Experimental results

Experiments find that C (diamond, Raman frequency, rounded) has a zone-centre TO phonon of 40 THz.